Reported measurements

formula	melting point (experimental) [°C]
Ta5Si	2510
KI (Fm-3m)	681.8
ZnTe (congruent, maximum melting point)	1300
Pt (Fm-3m, fcc)	1774
Eu2(WO4)3	1130
MnP (congruent)	1147
Al2TiO5 (pseudobrookite)	1860
Ni2P	1098
MgCl2(H2O)6 (hydrate loses water, 6 to 4)	117
LiGaGe2Se6 (orthorhombic)	710
ZnSO4(H2O)7	50
Co	1494
CuMoO4	820
Li2BeF4 (phenakite)	458
CdI2 (P63mc, hexagonal)	387
NaMgCl3 (incongruent)	450
Na3Al2(PO4)3 (incongruent)	700
Ca3TaGa3Si2O14 (langasite structure, ordered, approximate)	1350
Mg2Ge (cubic)	1115
Fe2Hf (congruent)	1820
Fe2Si (on heating)	1212.4
Te (hexagonal)	449.51
PbCl2	485
PuS	2350
TlSnSe2 (incongruent)	397
CuO	1227
UO2(NO3)2(H2O)6 (congruent, from solubility curve)	59.5
Pt0.9493Ir0.0507	1780
Ta2N (P63/mmc, hexagonal)	2980
Pt0.826Rh0.174	1860
Ba	727
CrGe (incongruent (peritectic))	1025